Pd3U0.92S4 (Pm-3n, Pt-bronze type, for Pd-S) | experimental | bond length 2.347 Å
Bi3Mn4O12(NO3) (P3, powder, Mn(2)-O(2), for Mn-O) | experimental | bond length 1.97 Å
HfO2 (monoclinic, bond Ib of HfO7 polyhedron, for Hf-O) | experimental | bond length 2.174 Å
KNaFeSi4O10 (P-1, phenaxite, shortest of several, for K-O) | experimental | bond length 2.73 Å
V2O3 (R-3c, corundum type, for V-O) | experimental | bond length 2.05 Å
IrP2 (P21/c, arsenopyrite type, for P-P, 298 K) | experimental | bond length 2.25 Å
Rb3H(SeO4)2 (O half H donor, half acceptor (disordered H), for Se-O) | experimental | bond length 1.692 Å
KIO3 (perovskite, for K-O) | experimental | bond length 3.16 Å